Experimental results

Task: give the experimental result for In0.5Tl0.5 (tunnelling).
Answer: electron–phonon coupling constant 0.83

Q: What electron–phonon coupling constant has been measured for Mo0.221Re0.222Ru0.278Pd0.102Pt0.183 (hcp)?
A: 0.47.

Task: give the experimental result for Zr (from Tc and Debye temperature, mu* = 0.13, McMillan).
Answer: electron–phonon coupling constant 0.41

Task: give the experimental result for Ag0.69Al0.31.
Answer: electron–phonon coupling constant 0.305

Q: What electron–phonon coupling constant has been measured for Ga (amorphous, tunnelling)?
A: 2.25.

Task: give the experimental result for Mo0.298Re0.288Ru0.361Pd0.010Pt0.043 (hcp).
Answer: electron–phonon coupling constant 0.7

Task: give the experimental result for Rh17S15 (Pm-3m, miassite, McMillan).
Answer: electron–phonon coupling constant 0.58

Q: What electron–phonon coupling constant has been measured for VN (Coulomb parameter 0.11, McMillan)?
A: 0.54.

Q: What electron–phonon coupling constant has been measured for Pb0.75Bi0.25 (amorphous)?
A: 2.76.

Task: give the experimental result for FeSe (from quasiparticle relaxation time, A1g mode energy, 20 K).
Answer: electron–phonon coupling constant 0.16

Task: give the experimental result for Ta (empirical, from tunnelling or Tc measurements).
Answer: electron–phonon coupling constant 0.69

Task: give the experimental result for Mo3Ge (A15, disordered sample, residual resistivity about 45 uohm cm, mu*=0.1, McMillan).
Answer: electron–phonon coupling constant 0.46

Q: What electron–phonon coupling constant has been measured for La0.82Al0.18 (amorphous, from low-temperature thermopower enhancement)?
A: 1.3.

Task: give the experimental result for Zr (P63/mmc, hcp, from McMillan equation with mu* = 0.13, McMillan).
Answer: electron–phonon coupling constant 0.41

Q: What electron–phonon coupling constant has been measured for HfNbReTiZr (Im-3m, bcc, McMillan)?
A: 0.69.

Q: What electron–phonon coupling constant has been measured for Pb1.2Mo6Se8 (Chevrel phase, from Tc with assumed 12 meV phonon energy, McMillan)?
A: 0.67.

Q: What electron–phonon coupling constant has been measured for PbMo6Se8?
A: 0.66.

Q: What electron–phonon coupling constant has been measured for Zr (P63/mmc, hcp, Coulomb pseudopotential taken as 0.13, McMillan)?
A: 0.41.

Task: give the experimental result for La0.72Al0.28 (amorphous, from low-temperature thermopower enhancement).
Answer: electron–phonon coupling constant 1.05

Q: What electron–phonon coupling constant has been measured for Pd17Se15 (polycrystal, from measured Tc and Debye temperature, McMillan)?
A: 0.54.

Task: give the experimental result for Ta (tunnelling).
Answer: electron–phonon coupling constant 0.69

Q: What electron–phonon coupling constant has been measured for Cd?
A: 0.45.

Q: What electron–phonon coupling constant has been measured for Nb3Ge (Pm-3n, A15, McMillan)?
A: 1.8.

Task: give the experimental result for Ga (amorphous, tunnelling).
Answer: electron–phonon coupling constant 1.94